[measured] GaN (P63mc, wurtzite, B exciton): exciton binding energy = 25.3 meV
[measured] GaAs (bulk, n = 1 exciton): exciton binding energy = 4.2 meV
[measured] ZnO (300 K): exciton binding energy = 53 meV
[measured] AgI (P63mc, β (wurtzite)): exciton binding energy = 79 meV
[measured] MoS2 (monolayer): exciton binding energy = 240 meV
[measured] GaAs (F-43m, zincblende, bulk, approximate): exciton binding energy = 4 meV
[measured] GaAs (low temperature): exciton binding energy = 4.7 meV
[measured] AlN (P63mc, film, wurtzite, c-plane film on sapphire, from fit of ordinary dielectric function, 295 K): exciton binding energy = 59 meV
[measured] Si (indirect exciton): exciton binding energy = 14.7 meV